Reported measurements

compound	size of the conduction band offset (lab-measured) [eV]
Al0.3Ga0.7As (with GaAs, Al0.3Ga0.7As's edge is higher)	0.23
In0.52Al0.48As (with InP, In0.52Al0.48As's edge is higher)	0.3
In0.075Ga0.925As (film, strained GaInAs layer on GaAs, with GaAs, GaAs's edge is higher)	0.058
ZrO2 (approximate, with Si, ZrO2's edge is higher)	1.5
ZnO (film, with GaAs)	0.44
CdS ((100) face, crystalline CdS on InP(100), with InP)	0.3
ZnSe (amorphous Si on cleaved ZnSe, with Si)	0.22
Ga2O3 (electron-beam evaporated Ga2O3, with GaN, Ga2O3's edge is higher)	0.3
In0.84Ga0.16As (n-P heterojunction, type-II misaligned lineup, with GaSb0.9As0.1, GaSb0.9As0.1's edge is higher)	0.74
HfO2 (film, derived assuming HfO2 gap of 5.8 eV, with Si, HfO2's edge is higher)	1.3
Lu2O3 (film, with Si, Lu2O3's edge is higher)	1.9
SiC (F-43m, 3C, with SiO2, SiO2's edge is higher)	3.7